Experimental results

formula & method & microindentation hardness [kgf/mm²] \\
\hline
Si & experiment & 1150 \\
CoB (film, boride diffusion layer grown on the metal) & experiment & 1850 \\
Mo & experiment & 190 \\
Fe3.25Ge (P63/mmc, Mg3Cd type (DO19)) & experiment & 530 \\
Al (film, deposited at 200 °C, 298 K) & experiment & 200 \\
SiC (ceramic) & experiment & 2800 \\
NbN & experiment & 1396 \\
Ni3Si & experiment & 400 \\
W2B5 (load 30 g) & experiment & 2663 \\
CrB2 (120 g load) & experiment & 2150 \\
W2B (load 50 g) & experiment & 2420 \\
TaC (cubic) & experiment & 1599 \\
TiAl3 & experiment & 680 \\
AgGe2P3 (H50 microhardness) & experiment & 615 \\
MnFe2O4 (jacobsite, natural mineral, mean value) & experiment & 734 \\
B4C (50 g load) & experiment & 3700 \\
NdB4 & experiment & 1953 \\
Cr3C2 (orthorhombic, 50 g load) & experiment & 2700 \\
V2C (hexagonal L'3, 50 g load, approximate value) & experiment & 2000 \\
NbC (cubic) & experiment & 1960 \\
In0.48Ga0.52As (load 20 g, extrapolated to crack-free impressions) & experiment & 638.5 \\
FeIn2S4 (Fd-3m, indite) & experiment & 309 \\
TiN (face-centred cubic) & experiment & 2450 \\
TiC (film, deposited at 520 °C, 298 K) & experiment & 2710 \\
Nb2C & experiment & 2123 \\
SnTe (polycrystal, 50 g load, annealed and quenched, extrapolated to stoichiometric composition, 298 K) & experiment & 44 \\
CdTe (F-43m, sphalerite, 20 g load) & experiment & 60 \\
Mg2Si (Fm-3m, fluorite, as cast, 36.9 wt% Si, 573 K) & experiment & 320 \\
W5Si3 (50 g load) & experiment & 770 \\
Cu (20 g load, 30 s dwell, 293 K) & experiment & 85.7 \\
V3Si (Pm-3n, A15, 100 g load) & experiment & 1500 \\
LaB6 (Pm-3m, CaB6 type) & experiment & 2770 \\